Measured properties

formula, source, superconducting temperature [K]
BSr2Ca3Cu4O11 (prepared at high pressure), measured, 110
NbV, measured, 3.8
"La (P63/mmc, α, A3')", measured, 4.88
"Nb0.18Re0.82 (I-43m, A12)", measured, 8.89
"Nb (film, highest value, enhanced by optimised thin-film deposition)", measured, 10.1
Nb0.99976O0.00024 (oxygen in solid solution), measured, 9.23
"Ag0.25Te0.75 (simple cubic, metastable, splat-cooled)", measured, 2.6
Rb2CsC60 (cubic close packed C60), measured, 32
Nb3Ge, measured, 20.9
"YBa2Cu3O7 (ceramic, unirradiated)", measured, 92.7
RbCr3As3 (P63/m), measured, 7.3
"YRh4B4 (P42/nmc, CeCo4B4 type)", measured, 10.8
"Bi2Sr2CuO6 (Bi-2201, highest value for this oxide)", measured, 10
"VN (Fm-3m, B1 (NaCl), maximum reported, may be off-stoichiometric)", measured, 7.9
B0.6C0.4Sr2Ca2Cu3O9 (polycrystal), measured, 110
"CsBiC4 (β, stage 1)", measured, 2.3
Nb0.4Ti0.6, measured, 9.5
HoNi2B2C, measured, 8.665
La (one of two values listed), measured, 5.8
"Mo0.9Re0.1 (Im-3m, bcc)", measured, 2.9
"HgBa2Ca3Cu4O10 (Hg-1234, onset, as-prepared, overdoped, unspecified excess oxygen)", measured, 116
"YBa2Cu3O6.8 (single phase; oxygen content approximate, inferred from Tc)", measured, 85
AgMo4S5 (Mo6PbS8 type), measured, 9.1
"Hg (solid, isotope 203Hg)", measured, 4.146
"Nb0.974O0.026 (2.6 at.% interstitial O, quenched from 1000 C)", measured, 7
"Na0.3CoO2(H2O)1.3 (sample aged 5 days, entropy-conserving construction)", measured, 4.65
Hg0.15Pb0.85 (approximate), measured, 6.75
HgBa2CuO5, measured, 97
"SN (P21/c, polymeric (SN)x, monoclinic, best crystals, resistivity ratio about 250)", measured, 0.35
Mo3Al, measured, 0.58
Al5Nb14Ti35V5Zr41 (bcc), measured, 4.73
"V3.5Ga (Pm-3n, A15)", measured, 13.4